Experiments find that Ge (1.5e+17 carriers per cm³, n-type, Faraday-effect average of longitudinal and transverse masses) has an electron mass of 0.135 m_e.
Experiment gives InSb (1.2e+18 carriers per cm³, optical mass, degenerate n-type, Te-doped, 298 K) an electron mass of 0.032 m_e.
Experiment gives Si (probably density-of-states) an electron mass of 1.1 m_e.
Experiment gives AlAs (F-43m, zincblende, average over anisotropic minimum, as from mobility) an electron mass of 0.26 m_e.
Experiment gives Ti0.94Nb0.06O2 (I41/amd, anatase, in the basal plane) an electron mass of 0.6 m_e.
Experiment gives Si (approximate, rounded, transverse) an electron mass of 0.2 m_e.
Experiment gives GaSb (density-of-states) an electron mass of 0.042 m_e.
Experiments find that InP (Gamma valley) has an electron mass of 0.073 m_e.
Experiment gives Ge (Fd-3m, diamond, conductivity mass) an electron mass of 0.12 m_e.
Experiments find that ZnO (film, 2e+19 carriers per cm³, density-of-states, approximate, degenerate sputtered film) has an electron mass of 0.3 m_e.
Experiments find that SnO2 (average value) has an electron mass of 0.25 m_e.
Experiment gives GaAs (cubic (Td)) an electron mass of 0.066 m_e.
Experiment gives PbSe (fcc, longitudinal) an electron mass of 0.068 m_e.
Experiment gives PbTe (Fm-3m, rock-salt, band edge, L point, longitudinal) an electron mass of 0.24 m_e.
Experiment gives PbSe (band curvature mass, single valley, transverse, 298 K) an electron mass of 0.05 m_e.
Experiment gives InAs0.535Sb0.465 (n-type; reflectivity, Faraday rotation or electrical, 300 K) an electron mass of 0.0112 m_e.
Experiments find that InP (density-of-states, 298 K) has an electron mass of 0.079 m_e.
Experiment gives KTaO3 (Pm-3m, perovskite) an electron mass of 0.69 m_e.
Experiment gives PbTe (2e+18 carriers per cm³, n-type, apparent Faraday mass assuming spherical energy surfaces, 300 K) an electron mass of 0.13 m_e.
Experiment gives SiC (4H, M-L direction, along c) an electron mass of 0.33 m_e.
Experiments find that ZnSe (cubic) has an electron mass of 0.17 m_e.
Experiment gives SnSe2 (P-3m1, trigonal, density-of-states) an electron mass of 2.9 m_e.
Experiment gives Ne (solid, from Wannier series of Xe impurity) an electron mass of 0.5 m_e.
Experiment gives SnO2 (P42/mnm, transverse) an electron mass of 0.3 m_e.